[experimental] GaAs (acceptor, Ga site, for Cd): defect level above the valence band = 35 meV
[experimental] GaAs (acceptor, Ga site, low concentration, for Mg): defect level above the valence band = 29 meV
[experimental] SiC (R3m, 15R, acceptor, cubic-like site, for Ga): defect level above the valence band = 311 meV
[experimental] InSb (acceptor, Cu-, for Cu, 4.2 to 300 K): defect level above the valence band = 56 meV
[experimental] GaAs (acceptor, As site, for Sn): defect level above the valence band = 167 meV
[experimental] Hg0.79Cd0.21Te (6e+16 carriers per cm³, acceptor, p-type, for Sb): defect level above the valence band = 7 meV
[experimental] Ge (acceptor, for Ga): defect level above the valence band = 11 meV
[experimental] Si (double acceptor, 0/- transition, thermal activation energy, for Zn): defect level above the valence band = 316 meV
[experimental] SiC (P63mc, 6H, acceptor, k2 site, for Al): defect level above the valence band = 290 meV
[experimental] GaP (acceptor, for Cd): defect level above the valence band = 103 meV
[experimental] ZnSe (acceptor, Zn site, approximate, for Li): defect level above the valence band = 114 meV
[experimental] GaAs (film, HL4 hole trap, apparent activation energy, T^2 corrected, for Cu): defect level above the valence band = 420 meV